Experimental results

As measured, BaSe (cubic) is found to have a melting point of 1780 °C. As measured, Fe(NO3)3(H2O)6 (cubic) is found to have a melting point of 35 °C. Pb5(VO4)3F (fluovanadinite) was studied experimentally, and its melting point equals 916 °C. As measured, SbI3 is found to have a melting point of 168 °C. Cs3Sm(SO4)3 (incongruent) was studied experimentally, and its melting point equals 940 °C. As measured, La2O3 (P-3m1, hexagonal) is found to have a melting point of 2307 °C. As measured, Na5Er9F32 is found to have a melting point of 960 °C. As measured, Sm (β, bcc) is found to have a melting point of 1072 °C. Au (approximate) was studied experimentally, and its melting point equals 1065 °C. As measured, Sb (trigonal) is found to have a melting point of 630 °C. NaI was studied experimentally, and its melting point equals 654 °C. Pt0.908Ru0.092 (solidus) was studied experimentally, and its melting point equals 1813 °C. As measured, UO2 is found to have a melting point of 2870 °C. Mg2Al4Si5O18 (Cccm, α-cordierite) was studied experimentally, and its melting point equals 1460 °C. As measured, CaCl2(H2O)6 is found to have a melting point of 29.9 °C. As measured, Na2BeF4 is found to have a melting point of 610 °C.